Measured properties

Experiment gives XeF3Sb2F11 (triclinic cell) a unit cell of a = 8.24 Å, b = 9.98 Å, c = 8 Å.
Experiment gives CsNiF3 (R-3m, 9R) a unit cell of a = 6.15 Å, c = 22.32 Å.
Experiments find that Mo2C (β) has a unit cell of a = 4.73 Å, b = 6.03 Å, c = 5.21 Å.
Experiments find that SrFeO3 (film, perovskite, possibly oxygen-deficient) has a unit cell of a = 3.86 Å.
Experiment gives CsAgAlF6 (CsAgFeF6 type) a unit cell of a = 7.38 Å, b = 7.24 Å, c = 10.35 Å.
Experiment gives ZrB2 a unit cell of a = 3.17 Å, c = 3.53 Å.
Experiments find that V0.25Nb0.75C has a unit cell of a = 4.37 Å.
Experiment gives VSi2 (hexagonal) a unit cell of c = 6.36 Å.
Experiments find that DyInAu (P-62m, powder, Fe2P type) has a unit cell of a = 7.69 Å.
Experiment gives Co(OH)1.5Br0.5 (P-3m1, CdI2 type (C6)) a unit cell of a = 3.24 Å, c = 5.92 Å.
Experiments find that In2Te3 (α, cubic, sphalerite type) has a unit cell of a = 6.16 Å.
Experiment gives FeCl3 (α-TiCl3 type) a unit cell of a = 6.05 Å, c = 17.38 Å.
Experiment gives Cu3PS4 a unit cell of b = 6.33 Å.
Experiment gives Mo2C (α, ζ-Fe2N type) a unit cell of b = 6 Å, c = 5.2 Å.
Experiment gives V3Ir (Pm-3n, A15) a unit cell of a = 4.79 Å.
Experiment gives AlH3 (hexagonal) a unit cell of c = 11.81 Å.
Experiment gives Mn2P4O12 (Cu2P4O12 type cyclotetraphosphate) a unit cell of a = 12.08 Å, b = 8.47 Å, c = 10.17 Å.
Experiments find that Zn65.6Mg17.8Gd16.6 ((Zn,Mg)5RE type, hexagonal) has a unit cell of a = 9.1 Å, c = 9.41 Å.
Experiment gives GdMnO3 (film, orthorhombic, γ-layer of strained 44 nm epitaxial film on SrTiO3(110)) a unit cell of a = 5.6 Å, b = 7.64 Å, c = 5.37 Å.
Experiments find that Ce0.95Y0.032Sc3.003(BO3)4 (composition refined in R32; space group listed as P321) has a unit cell of a = 9.76 Å, c = 7.97 Å.
Experiments find that LiZnAs (fluorite) has a unit cell of a = 5.92 Å.
Experiment gives CdSe0.65Te0.35 (P63mc, powder, wurtzite) a unit cell of a = 4.4 Å, c = 7.18 Å.
Experiments find that Sm2Ru2O7 (Fd-3m, pyrochlore) has a unit cell of a = 10.28 Å.
Experiment gives Yb2Si2O7 (powder, β (keiviite)) a unit cell of a = 6.8 Å, b = 8.88 Å, c = 4.71 Å.